Reported measurements

| compound | unit cell, measured |
|---|---|
| AgGaSe2 | a = 5.992 Å |
| NaPb (tI64) | a = 10.58 Å, c = 17.746 Å |
| Ca10(PO4)6(OH)2 (hydroxyapatite, synthesised at 300 C, with monetite and fluid) | a = 9.419 Å, c = 6.881 Å |
| Nb3Au (Pm-3n, A15) | a = 5.2 Å |
| RhTe2 (P-3m1, CdI2 type, high-temperature form, quenched from 1200 C) | a = 3.92 Å, c = 5.41 Å |
| Fe23Ho6H12 (tetragonal) | a = 12.209 Å, c = 12.577 Å |
| PuSb (Fm-3m, NaCl type) | a = 6.225 Å |
| CrN0.38 (ε-Cr2N, hcp Cr with ordered N, N-poor phase boundary, superstructure cell) | a = 4.76 Å, c = 4.438 Å |